Laboratory data

In the laboratory, NbO (NaCl type) shows a superconducting temperature of 1.25 K.